Experimental results

Experiment gives AgBiO3 (R-3, powder, ilmenite-type, from unit cell, 296 K) a density of 8.2 g/cm³.
Experiment gives Ge4Sb2Te7 (cubic, quenched metastable high-temperature phase) a density of 6.3 g/cm³.
Experiment gives Co(NH3)5(NCS)Cl2 (powder, cubic) a density of 1.7 g/cm³.
Experiments find that LaN (theoretical density, cubic) has a density of 6.8 g/cm³.
Experiment gives Bi (rhomboedrisch) a density of 9.8 g/cm³.
Experiment gives NaLiAl4Si2O10(OH)2 (ephesite) a density of 3 g/cm³.
Experiment gives Zn(NH3)2Br2 a density of 2.8 g/cm³.
Experiment gives K1.40Sn2.20Bi7.40Se14 (monoclinic, calculated from X-ray cell) a density of 6.7 g/cm³.
Experiments find that P (red, specific gravity relative to water, 293 K) has a density of 2.2 g/cm³.
Experiments find that NaAlO(OH)HCO3 (printed as relative density) has a density of 2.4 g/cm³.
Experiments find that Tl4SnTe3 (tetragonal, directly measured) has a density of 8.5 g/cm³.
Experiments find that GdCl3(H2O)6 has a density of 2.5 g/cm³.
Experiments find that K2Cd(CN)4 (Fd-3m) has a density of 1.9 g/cm³.
Experiment gives Ca2Fe(CN)6(H2O)12 (given as specific gravity) a density of 1.7 g/cm³.
Experiment gives Mg3Si2O5(OH)4 (lizardite, monoclinic) a density of 2.5 g/cm³.
Experiments find that Ba2Ga5As5 (calculated from X-ray cell, 200 K) has a density of 5.6 g/cm³.
Experiments find that TiP (hexagonal, 298 K) has a density of 4.1 g/cm³.
Experiments find that CePrPbSi2S8 (trigonal, calculated from X-ray cell) has a density of 4.3 g/cm³.
Experiments find that Mg2SiO4 (Pnma, olivine, printed as specific gravity) has a density of 3.2 g/cm³.
Experiment gives BaTiSi3O9 (P-62c, benitoite) a density of 3.6 g/cm³.
Experiment gives CaMnMg2Al2(PO4)4(OH)2(H2O)8 (P2/c, whiteite-(CaMnMg), calculated from X-ray cell) a density of 2.6 g/cm³.
Experiments find that Si3N4 (ceramic, silicon nitride-based ceramic, not gamma phase) has a density of 3.2 g/cm³.
Experiment gives Al2O3 (corundum, specific gravity of mineral) a density of 4 g/cm³.
Experiment gives KAlSi3O8 (microcline, green natural variety) a density of 2.6 g/cm³.